composition	Young's modulus (measured) [GPa]
SiC (ceramic, 1.8% porosity)	404
Ti (film, 2 um film on Si)	98
Cu (290 K)	118.1
Mg (hexagonal, along 53.5 deg from c)	42.83
Al (polycrystal, worked, 0.5% Fe and 0.4% Cu impurity, 291 K)	70.5
Na (bcc, along [111])	14.1
Be (89 K)	294
Al (thin rod)	70
SiC (whisker, along fibre axis)	480.53
C (Fd-3m, diamond, along [111])	1136
W (bcc, from measured elastic constants, along [001])	417
SiC (ceramic)	388.6